Experimental results

By experiment, one obtains for CrO2 (film, 1.3 um film, 298 K) a saturation magnetisation of 0.592 T.

Measurements on Li0.25Zn0.5Fe2.25O4 (Fd-3m, spinel) yield a saturation magnetisation of 0.303 T.

Measurements on Co95Zr5 (amorphous, film, sputtered, field annealed, 298 K) yield a saturation magnetisation of 1.5 T.

By experiment, one obtains for SrFe12O19 (M-type hexagonal ferrite, flame-fusion crystal, SrO:Fe2O3 1:6.3, 5% Fe2+, along c) a saturation magnetisation of 0.478 T.

By experiment, one obtains for Gd0.95Tb0.73Er1.3Al0.5Fe4.5O12 (Ia-3d, garnet) a saturation magnetisation of 0.0181 T.

By experiment, one obtains for Y1.88Lu0.2Ca0.92Ge0.92Fe4.08O12 (garnet) a saturation magnetisation of 0.0171 T.

Measurements on Y0.8Ca2.2Fe3.6Ti0.6V0.8O12 (ceramic, garnet, hot-pressed) yield a saturation magnetisation of 0.0471 T.

Measurements on Y3Ga0.6In0.3Fe4.1O12 (Ia-3d, garnet, 293 K) yield a saturation magnetisation of 0.093 T.

By experiment, one obtains for PbFe12O19 (P63/mmc, magnetoplumbite, 298 K) a saturation magnetisation of 0.415 T.

By experiment, one obtains for Fe a saturation magnetisation of 2.193 T.

By experiment, one obtains for Fe61Co7Ni7Zr8Nb2B15 (amorphous, bulk metallic glass, annealed 300 s at 800 K) a saturation magnetisation of 0.85 T.

By experiment, one obtains for Fe0.76Al0.24 a saturation magnetisation of 1.2 T.

Measurements on Fe2O3 (α, canted antiferromagnet, weak net moment) yield a saturation magnetisation of 0.003 T.

Measurements on Fe3O4 (298 K) yield a saturation magnetisation of 0.603 T.

Measurements on Co2MnGe (film, effective magnetisation, includes small anisotropy contribution; 100 nm film, 298 K) yield a saturation magnetisation of 1.12 T.

By experiment, one obtains for (MgO)0.356(MnO)0.341(Fe2O3)0.303 (ceramic, sintered at 1300 C, furnace cooled) a saturation magnetisation of 0.201 T.

By experiment, one obtains for Ni (near 0 K) a saturation magnetisation of 0.6551 T.

Measurements on Co77Cr23 (P63/mmc, film, hcp, 50 nm thick film, 298 K) yield a saturation magnetisation of 0.465 T.

By experiment, one obtains for Gd0.6Y2.4Fe4.3Ga0.7O12 (film, garnet, epitaxial on (111) GGG, nominal composition) a saturation magnetisation of 0.045 T.

By experiment, one obtains for Lu3Fe5O12 (Ia-3d, garnet, 298 K) a saturation magnetisation of 0.1815 T.

Measurements on MgFe2O4 (spinel, cation distribution Mg0.1Fe0.9[Mg0.9Fe1.1]O4, 298 K) yield a saturation magnetisation of 0.14 T.

Measurements on FePt (P4/mmm, film, L1_0, approximate, nearly constant across Fe(Pd,Pt) series, order degree about 0.8) yield a saturation magnetisation of 1.508 T.

Measurements on Li0.5Fe2.5O4 (spinel, 298 K) yield a saturation magnetisation of 0.415 T.

By experiment, one obtains for Co0.8Cr0.2 (P63/mmc, film, hcp, sputtered) a saturation magnetisation of 0.503 T.

By experiment, one obtains for FeCoNiAl0.2Si0.2 (fcc) a saturation magnetisation of 1.15 T.

By experiment, one obtains for Co68Cr20Pt12 (300 K) a saturation magnetisation of 0.63 T.

Measurements on YbFeO3 (weak ferromagnetism of canted antiferromagnet, along easy axis, along c, 298 K) yield a saturation magnetisation of 0.0143 T.

By experiment, one obtains for Pt0.961Co0.039 (extrapolated to 0 K) a saturation magnetisation of 0.0779 T.

By experiment, one obtains for Sm1.6Er0.4Co15Mn2 (from emu/g using estimated density, 15 kOe maximum field, 300 K) a saturation magnetisation of 1.16 T.

Measurements on CoFe2O4 (293 K) yield a saturation magnetisation of 0.528 T.

By experiment, one obtains for Fe0.737Al0.097Si0.166 a saturation magnetisation of 1 T.

By experiment, one obtains for BaFe12O19 a saturation magnetisation of 0.459 T.